[lab-measured] Cu2ZnSnS4 (kesterite (listed as stannite structure), 300 K): unit cell = a = 5.43 Å, c = 10.85 Å